Reported measurements

Bi4Ti3O12 (monoclinic (pseudo-orthorhombic) layer structure, approximate, component along c, along c) was studied experimentally, and its spontaneous polarisation equals 4 μC/cm².
As measured, Bi4Ti3O12 (monoclinic, along c) is found to have a spontaneous polarisation of 4 μC/cm².
As measured, KNbO3 (tetragonal perovskite, at the Curie point, just below transition) is found to have a spontaneous polarisation of 26 μC/cm².
As measured, KNO3 (R3m, γ, solidified from melt, crystal orientation unknown, 394 K) is found to have a spontaneous polarisation of 6.3 μC/cm².
LiTaO3 (723 K) was studied experimentally, and its spontaneous polarisation equals 36 μC/cm².
KH2PO4 was studied experimentally, and its spontaneous polarisation equals 4.9 μC/cm².
As measured, BaZr0.25Nb1.5O5.25 (tungsten bronze type) is found to have a spontaneous polarisation of 18 μC/cm².
As measured, BaBi8Ti7O27 (superlattice-structured bismuth layer structure (m=3-4), Ba-deficient, Bi-excess crystal Ba0.75Bi8.32Ti7O27, along a) is found to have a spontaneous polarisation of 52 μC/cm².
LiTaO3 (sample with Curie point 618 C, 523 K) was studied experimentally, and its spontaneous polarisation equals 45 μC/cm².
MnWO4 (approximate maximum, spin-spiral induced) was studied experimentally, and its spontaneous polarisation equals 0.006 μC/cm².
BaNiF4 (BaMnF4 type, along a, 300 K) was studied experimentally, and its spontaneous polarisation equals 6.7 μC/cm².
SbSI (bulk, along c, 283 K) was studied experimentally, and its spontaneous polarisation equals 11 μC/cm².